## Ni (fit to 10-300 K data, corrected from isotope to natural element)
Measured results
Debye temperature: 431 K

## Bi (from elastic constants, elastic)
Measured results
Debye temperature: 111 K

## Pb (calorimetric)
Measured results
Debye temperature: 90.3 K

## Hg (α)
Measured results
Debye temperature: 87 K

## InP (F-43m, sphalerite, from heat capacity at the stated temperature, calorimetric, 80 K)
Measured results
Debye temperature: 357 K

## K (chosen to fit specific heat at 100-300 K, calorimetric, 100 to 300 K)
Measured results
Debye temperature: 100 K

## Nb (from specific heat near T = half the Debye temperature, calorimetric)
Measured results
Debye temperature: 265 K

## Sn (white, low temperature limit)
Measured results
Debye temperature: 200 K